Values from experiment

## Ga0.93Mn0.07As (film, approximate, low-temperature MBE grown)
Measured results
Curie temperature: 170 K